KSmGeSe4 is characterized by a band gap of 2.2 eV. The valence and conduction bands of germanium selenide (GeSe) are separated by approximately 1.16 eV. For Tl2SiSe3, $E_g$ = 2.1 eV. AgGaSnSe4 is known to have a band gap of around 1.7 eV.